By experiment, one obtains for Ba a cohesive energy of 42.5 kcal/mol. By experiment, one obtains for CsCl a cohesive energy of 151.3 kcal/mol. Measurements on Ti (heat of sublimation at 25 C, 298 K) yield a cohesive energy of 113 kcal/mol. By experiment, one obtains for Ir (heat of sublimation at 25 C, 298 K) a cohesive energy of 165 kcal/mol. Measurements on La (heat of sublimation at 25 C, 298 K) yield a cohesive energy of 100 kcal/mol. Measurements on Ta (enthalpy of atomisation at 298 K, 298 K) yield a cohesive energy of 187 kcal/mol. By experiment, one obtains for Sb a cohesive energy of 62 kcal/mol. Measurements on Ni (Fm-3m, A1, heat of sublimation at 298 K, 298 K) yield a cohesive energy of 102.8 kcal/mol.